Experimental results

When PrN (Fm-3m, NaCl type) is measured, the unit cell is a = 5.17 Å.

Researchers measured Sr3Al12Pr10Si18O18N36 (powder, cubic) and found that its unit cell is a = 13.36 Å.